Measured properties

compound & method & melting point [°C] \\
\hline
CoSi (P213, B20) & experiment & 1460 \\